## BaF2 (195 K)
Measured results
pressure derivative of the bulk modulus: 4.9

## WSe2
Measured results
pressure derivative of the bulk modulus: 4.1

## MgH2 (TiO2 type)
Measured results
pressure derivative of the bulk modulus: 3.35

## Cu (adiabatic modulus, isothermal pressure derivative, 298 K)
Measured results
pressure derivative of the bulk modulus: 5.8

## MgO (Fm-3m, periclase, isothermal)
Measured results
pressure derivative of the bulk modulus: 4.13

## Re
Measured results
pressure derivative of the bulk modulus: 5.41

## NaF (Fm-3m, rock salt, isothermal modulus, 300 K)
Measured results
pressure derivative of the bulk modulus: 5.21

## BaTe (6-coordinated)
Measured results
pressure derivative of the bulk modulus: 7.4

## Fe3Al2Si3O12 (Ia-3d, almandite)
Measured results
pressure derivative of the bulk modulus: 4.7

## GaN (P63mc, wurtzite)
Measured results
pressure derivative of the bulk modulus: 4.3

## UAs (6-coordinated)
Measured results
pressure derivative of the bulk modulus: 2.7

## Fe3C (cementite, paramagnetic state, from equation-of-state fit)
Measured results
pressure derivative of the bulk modulus: 4.6

## Rb
Measured results
pressure derivative of the bulk modulus: 3.9

## S (isothermal, 298 K)
Measured results
pressure derivative of the bulk modulus: 6.55

## Ge (Fd-3m, diamond)
Measured results
pressure derivative of the bulk modulus: 4.5

## Mg (isothermal, 298 K)
Measured results
pressure derivative of the bulk modulus: 4.759

## Ge
Measured results
pressure derivative of the bulk modulus: 4.7

## Mg2SiO4 (polycrystal, wadsleyite, adiabatic, finite-strain fit)
Measured results
pressure derivative of the bulk modulus: 4.2

## Mg3Al2Si3O12 (pyrope, isothermal)
Measured results
pressure derivative of the bulk modulus: 4.5

## FeO (cubic wustite, adiabatic, nonstoichiometric Fe_xO, 298 K)
Measured results
pressure derivative of the bulk modulus: 4.9

## BN (cubic)
Measured results
pressure derivative of the bulk modulus: 4.1

## Ta (isothermal, Birch-Murnaghan fit to shock-derived isotherm with bulk modulus fixed at ultrasonic value, 293 K)
Measured results
pressure derivative of the bulk modulus: 3.6

## GaN (P63mc, powder, wurtzite, Murnaghan fit with B0 = 188 GPa, considered very low)
Measured results
pressure derivative of the bulk modulus: 3.2

## Rb (isothermal, 298 K)
Measured results
pressure derivative of the bulk modulus: 3.23

## MgO
Measured results
pressure derivative of the bulk modulus: 4.2

## Fe3C (Pnma, powder, cementite, ferromagnetic, 300 K)
Measured results
pressure derivative of the bulk modulus: 4.5

## Si (Fd-3m, polycrystal, Si136 clathrate, third-order Birch-Murnaghan fit, 298 K)
Measured results
pressure derivative of the bulk modulus: 5.2

## CaZrO3
Measured results
pressure derivative of the bulk modulus: 5.9

## Kr (solid, 81 K)
Measured results
pressure derivative of the bulk modulus: 7.5

## MnS
Measured results
pressure derivative of the bulk modulus: 4.2

## Fe3C (cementite, ferromagnetic state, 300 K)
Measured results
pressure derivative of the bulk modulus: 4.8

## MnO (AF rB1 (rhombohedrally distorted B1))
Measured results
pressure derivative of the bulk modulus: 3.6